- Cd0.8Zn0.2Te (CdTe-like mode, 300 K): zone-centre TO phonon (experimental) 146 cm⁻¹
- ZnSe (F-43m, sphalerite): zone-centre TO phonon (experimental) 212 cm⁻¹
- NaF (Fm-3m, NaCl structure, 295 K): zone-centre TO phonon (experimental) 251 cm⁻¹
- ZnO (P63mc, film, wurtzite, A1, three-layer nanocrystalline film): zone-centre TO phonon (experimental) 383 cm⁻¹
- AgBr (Fm-3m, NaCl type): zone-centre TO phonon (experimental) 79 cm⁻¹
- Al0.15Ga0.85N (film, E1, GaN-like, in the basal plane): zone-centre TO phonon (experimental) 565 cm⁻¹
- ZnS0.597Se0.403 (lower-frequency of two TO modes): zone-centre TO phonon (experimental) 214 cm⁻¹
- CdS (P63mc, wurtzite, A1, along c, 25 K): zone-centre TO phonon (experimental) 234 cm⁻¹
- C (Fd-3m, diamond, relatively strain- and impurity-free): zone-centre TO phonon (experimental) 1330 cm⁻¹
- CdSe (hexagonal, A1, along c, 300 K): zone-centre TO phonon (experimental) 166 cm⁻¹
- AlSb (F-43m, zincblende): zone-centre TO phonon (experimental) 316 cm⁻¹
- SiC (P63mc, 2H, 298 K): zone-centre TO phonon (experimental) 764 cm⁻¹
- ZnS (F-43m, zincblende, 298 K): zone-centre TO phonon (experimental) 276 cm⁻¹
- LiF (1060 K): zone-centre TO phonon (experimental) 271 cm⁻¹
- Al0.2Ga0.8N (film, E1, GaN-like, in the basal plane): zone-centre TO phonon (experimental) 570 cm⁻¹
- Si (Fd-3m, diamond, degenerate TO and LO, 110 K): zone-centre TO phonon (experimental) 521 cm⁻¹
- AlN (P63mc, film, wurtzite, E1, thin buffer layer on sapphire): zone-centre TO phonon (experimental) 658 cm⁻¹
- KBr (90 K): zone-centre TO phonon (experimental) 120 cm⁻¹
- CdS0.77Se0.23 (E1, lower of two modes, in the basal plane): zone-centre TO phonon (experimental) 183 cm⁻¹
- Si (diamond): zone-centre TO phonon (experimental) 520 cm⁻¹
- ThO2 (Fm-3m, fluorite, infrared-active F1u mode): zone-centre TO phonon (experimental) 283 cm⁻¹
- KI (reststrahlen band position, doped with 0.5 mol% KOH, 5 K): zone-centre TO phonon (experimental) 108 cm⁻¹
- CdTe (300 K): zone-centre TO phonon (experimental) 140 cm⁻¹
- NaF (Fm-3m, film, NaCl structure, 298 K): zone-centre TO phonon (experimental) 246 cm⁻¹